[experimental] Ni0.3Zn0.7Cr1.6Fe0.4O4 (Fd-3m, powder, spinel): unit cell = a = 8.33 Å
[experimental] LaCo5 (P6/mmm, CaCu5 type): unit cell = c = 3.98 Å
[experimental] URe2 (orthorhombic, form stable below 180 C): unit cell = a = 5.6 Å, b = 9.18 Å, c = 8.46 Å
[experimental] Cu5Gd (P6/mmm, CaCu5 type): unit cell = a = 5.02 Å, c = 4.12 Å
[experimental] I (orthorhombic, 299 K): unit cell = a = 7.27 Å, b = 9.79 Å, c = 4.79 Å
[experimental] Ca3Pr(PO4)3 (I-43d, powder, eulytite): unit cell = a = 9.9 Å
[experimental] NiSO4(H2O)7 (orthorhombic): unit cell = a = 11.7 Å, c = 6.84 Å
[experimental] PbYb0.5Ta0.5O3 (perovskite, monoclinic perovskite subcell, 298 K): unit cell = a = 4.15 Å, b = 4.11 Å
[experimental] VP (P63/mmc, anti-NiAs type, 298 K): unit cell = a = 3.18 Å, c = 6.22 Å
[experimental] MnTl2SnTe4 (tetragonal): unit cell = a = 8.45 Å, c = 7.11 Å
[experimental] Ba3MnTa2O9 (ceramic, hexagonal perovskite, 298 K): unit cell = a = 5.81 Å, c = 7.16 Å
[experimental] ZrC0.98N0.02 (Fm-3m, polycrystal, NaCl type): unit cell = a = 4.7 Å
[experimental] Sn38Sb8I8 (Pm-3n, type I clathrate): unit cell = a = 12.04 Å
[experimental] Cu2Cl(OH)3 (atacamite): unit cell = a = 6.01 Å, b = 9.13 Å, c = 6.84 Å
[experimental] BaCuSi4O10 (Han blue, tetragonal): unit cell = a = 7.44 Å, c = 16.11 Å
[experimental] Sr14Cu24O41 (chain-ladder composite, orthorhombic, stacking direction): unit cell = b = 13.41 Å
[experimental] Ni3C (hexagonal): unit cell = a = 2.65 Å, c = 4.32 Å
[experimental] KGa3(SO4)2(OH)6 (R-3m, powder, jarosite type, along c): unit cell = c = 17.24 Å
[experimental] Nb6C5: unit cell = a = 5.46 Å, b = 9.46 Å, c = 5.46 Å
[experimental] Pb3Bi2S6 (lillianite): unit cell = a = 13.54 Å, b = 20.64 Å, c = 4.11 Å
[experimental] K (bcc): unit cell = a = 5.23 Å
[experimental] Mn2Hg5 (tetragonal): unit cell = a = 9.76 Å, c = 3 Å
[experimental] ReSi2 (I4/mmm, C11): unit cell = a = 3.12 Å, c = 7.66 Å
[experimental] Ni2Si (δ, Cd): unit cell = a = 7.03 Å, b = 4.99 Å, c = 3.72 Å